Experimental results

| formula | band gap [eV], measured |
|---|---|
| GaP (F-43m, zincblende, indirect, 4 K) | 2.38 |
| Mn2O3 (P-1, ζ, perovskite, direct) | 0.45 |
| AgInSe2 (chalcopyrite, direct, 298 K) | 1.24 |
| Cu2MnGeS4 (orthorhombic) | 2.21 |
| Mg0.34Zn0.66O (film, epitaxial on c-plane sapphire) | 4.05 |
| Tb2O3 (cubic) | 3.8 |
| P (black phosphorus, direct, bulk) | 0.31 |
| Na0.5Pb1.75GeS4 (I-43d, approximate value) | 2.0 |
| Tb2SnSe5 | 1.72 |
| PbSe (Fm-3m, NaCl type, direct, 300 K) | 0.28 |
| GaN (hexagonal, 298 K) | 3.44 |
| ZnAl2Se4 (I-4, direct, from A exciton series limit, E||c, excitonic reflection spectra, 10 K) | 3.68 |